Experimental results

Experiment gives NdFeO3 (distorted perovskite, extrapolated to 0 K, for Fe, 0 K) a hyperfine field of 557 kOe.

Experiment gives Fe80Co20 (bcc, crystalline phase in crystallized Metglas 2605 CO, about 20% Co, for Co, 4.2 K) a hyperfine field of 292 kOe.

Experiments find that Ni0.53Fe2.43O4 (spinel, octahedral Fe3+ sextet, for Fe, 285 K) has a hyperfine field of 520 kOe.

Experiments find that Fe3Ge (cubic, approximate, for Fe, 298 K) has a hyperfine field of 240 kOe.

Experiment gives Fe (mineral in coal, for Fe, 298 K) a hyperfine field of 330 kOe.

Experiments find that La0.6Sr0.4FeO3 (R-3c, rhombohedral, Fe(3-x)+ sextet 2, oxygen-deficient, quenched in CO/CO2 10:90, for Fe, 298 K) has a hyperfine field of 501.1 kOe.

Experiments find that Fe (for Fe, 77 K) has a hyperfine field of 337 kOe.

Experiments find that MnSb (dilute 57Fe impurity from 57Co decay, for Fe) has a hyperfine field of 144 kOe.

Experiments find that Rh2MnGe (Fm-3m, L2_1 Heusler, dilute Cd impurity at Ge site, for Cd, 0 K) has a hyperfine field of 203 kOe.

Experiments find that Fe0.977Ru0.023 (dilute Ru in metallic iron, for Ru, 4.2 K) has a hyperfine field of 500 kOe.

Experiments find that NiFe0.25Cr1.75O4 (polycrystal, spinel, octahedral B site, average field, for Ni) has a hyperfine field of 20 kOe.

Experiments find that Fe3O4 (inverse spinel, octahedral B site, Fe2.5+, for Fe, 298 K) has a hyperfine field of 453 kOe.

Experiment gives FeOOH (akaganéite (β), lowest-field of three fitted sextets, for Fe, 4 K) a hyperfine field of 473 kOe.

Experiment gives Fe (γ (fcc), approximate, antiferromagnetic state, for Fe) a hyperfine field of 24 kOe.

Experiments find that Fe0.875S (monoclinic pyrrhotite, site with 14% of Fe, for Fe, 298 K) has a hyperfine field of 292 kOe.

Experiments find that Fe3P (lowest-field of three Fe sites, for Fe, 90 K) has a hyperfine field of 185 kOe.